Experimental results

By experiment, one obtains for Hg0.78Cd0.22Te (180 K) a band gap of 0.14 eV.
By experiment, one obtains for AlP (F-43m, zincblende, reflectivity and transmission, 293 K) a band gap of 2.42 eV.
Measurements on MoTe2 (9 nm thick flake, from sum of Schottky barriers, FET transfer characteristics) yield a band gap of 0.82 eV.
By experiment, one obtains for GaAs (low temperature, exciton energy plus binding energy, exciton spectroscopy) a band gap of 1.52 eV.
By experiment, one obtains for PbS (298 K) a band gap of 0.38 eV.
Measurements on Fe2O3 yield a band gap of 2.3 eV.
By experiment, one obtains for KTaO3 (Pm-3m, cubic perovskite, second of two analyses of same data, Faraday effect, 77 K) a band gap of 3.65 eV.
Measurements on In0.52Al0.48As (film, approximate, lattice-matched to InP) yield a band gap of 1.45 eV.
By experiment, one obtains for PuS a band gap of 0.24 eV.
Measurements on GaP0.3As0.7 (polycrystal, 1e+17 carriers per cm³, direct, electroreflectance, 300 K) yield a band gap of 1.82 eV.
By experiment, one obtains for CdTe (direct, extrapolated to 0 K, 0 K) a band gap of 1.61 eV.
Measurements on Mg3Sb2 (hexagonal) yield a band gap of 0.82 eV.
By experiment, one obtains for MoSe2 (2H, bulk) a band gap of 1.0 eV.
Measurements on GaAs (substrate band-to-band transition, photoreflectance, 298 K) yield a band gap of 1.42 eV.
Measurements on SnO2 (direct, n-type, 300 K) yield a band gap of 3.6 eV.
Measurements on SbSI (approximate value) yield a band gap of 2.0 eV.
Measurements on AlAs (indirect, X minimum, 298 K) yield a band gap of 2.15 eV.
By experiment, one obtains for InSe a band gap of 1.25 eV.
By experiment, one obtains for AgAsSe2 (Fm-3m, rocksalt (B1)) a band gap of 0.9 eV.
Measurements on BaCuSF (P4/nmm, film, polycrystalline film, 298 K) yield a band gap of 3.2 eV.
Measurements on NaF (approximate, exciton absorption not clearly separated, optical absorption) yield a band gap of 11.5 eV.
By experiment, one obtains for SiC (6H, indirect, 300 K) a band gap of 2.9 eV.
By experiment, one obtains for Si (Fd-3m, diamond, 300 K) a band gap of 1.12 eV.
Measurements on BN (F-43m, zincblende, indirect) yield a band gap of 6.36 eV.
By experiment, one obtains for ZnSe (direct, optical absorption, 80 K) a band gap of 2.81 eV.
Measurements on CdGeP2 yield a band gap of 1.72 eV.
By experiment, one obtains for SiO2 (amorphous, approximate value) a band gap of 8.1 eV.
By experiment, one obtains for Al2O3 (R-3c, sapphire, 298 K) a band gap of 9.5 eV.
Measurements on MgO yield a band gap of 7.77 eV.
Measurements on AlN (P63mc, wurtzite, direct, optical absorption, 5 K) yield a band gap of 6.1 eV.
By experiment, one obtains for Se (orthorhombic (Se7 rings)) a band gap of 1.9 eV.
By experiment, one obtains for C (diamond, 300 K) a band gap of 5.47 eV.